| Crystal | $E_g$ (eV) |
|---|---|
| Li₂Nd₂Ti₃O₁₀ | 3.65 |
| neodymium gallate (NdGaO₃) | 3.8 |